Measured properties

Task: give the experimental result for Nb2N.
Answer: formation enthalpy -255.8 kJ/mol

Task: give the experimental result for CrCl2 (298 K).
Answer: formation enthalpy -395.4 kJ/mol

Task: give the experimental result for WIO2.
Answer: formation enthalpy -557.7 kJ/mol

Task: give the experimental result for Mo5Si3 (tetragonal, 298 K).
Answer: formation enthalpy -310 kJ/mol

Q: What formation enthalpy has been measured for MgCO3 (298 K)?
A: -1112 kJ/mol.

Q: What formation enthalpy has been measured for YbF3 (298 K)?
A: -1573 kJ/mol.

Task: give the experimental result for NbC (298 K).
Answer: formation enthalpy -138 kJ/mol

Task: give the experimental result for BeO (298 K).
Answer: formation enthalpy -609.4 kJ/mol

Q: What formation enthalpy has been measured for VCl2?
A: -452 kJ/mol.

Task: give the experimental result for Ca3P2.
Answer: formation enthalpy -494 kJ/mol

Task: give the experimental result for Zn(OH)2 (epsilon).
Answer: formation enthalpy -639.06 kJ/mol

Q: What formation enthalpy has been measured for MgCl2 (298 K)?
A: -640.38 kJ/mol.

Q: What formation enthalpy has been measured for WCl6 (α, 298.15 K)?
A: -593.71 kJ/mol.

Q: What formation enthalpy has been measured for K2SiO3 (orthorhombic, 298 K)?
A: -1589.9 kJ/mol.

Task: give the experimental result for NiSO4(H2O)6 (green, 298 K).
Answer: formation enthalpy -2682.8 kJ/mol

Q: What formation enthalpy has been measured for Pt3O4 (298 K)?
A: -163 kJ/mol.

Q: What formation enthalpy has been measured for LuH2?
A: -208 kJ/mol.

Task: give the experimental result for As2O3 (arsenolite, 298.15 K).
Answer: formation enthalpy -666.1 kJ/mol

Task: give the experimental result for AlCl3 (293 K).
Answer: formation enthalpy -691 kJ/mol

Task: give the experimental result for Ni3Sn2 (HT, nominal composition Ni0.577Sn0.423, 298 K).
Answer: formation enthalpy -173 kJ/mol

Task: give the experimental result for CF0.597 ((C2F)n-type graphite fluoride, 298 K).
Answer: formation enthalpy -101.74 kJ/mol

Q: What formation enthalpy has been measured for KMg3AlSi3O10(OH)2 (phlogopite, 298.15 K)?
A: -6207.3 kJ/mol.

Q: What formation enthalpy has been measured for SiO2 (amorphous, glass, 298 K)?
A: -902.17 kJ/mol.

Task: give the experimental result for Ba(N3)2 (298.15 K).
Answer: formation enthalpy -22.3 kJ/mol

Task: give the experimental result for NiCl2 (R-3m, CdCl2 type, 298 K).
Answer: formation enthalpy -305 kJ/mol

Task: give the experimental result for GeS (orthorhombic).
Answer: formation enthalpy -69 kJ/mol

Q: What formation enthalpy has been measured for Sb2O5 (298 K)?
A: -980.7 kJ/mol.

Q: What formation enthalpy has been measured for CuSe (α, 298 K)?
A: -39.5 kJ/mol.

Q: What formation enthalpy has been measured for CaSO4(H2O)0.5 (α, coarse-crystalline, 298 K)?
A: -1576.7 kJ/mol.

Task: give the experimental result for Nb2O5 (298 K).
Answer: formation enthalpy -1910 kJ/mol

Task: give the experimental result for V5Si3 (tetragonal).
Answer: formation enthalpy -462.2 kJ/mol

Q: What formation enthalpy has been measured for MgSO4?
A: -1273 kJ/mol.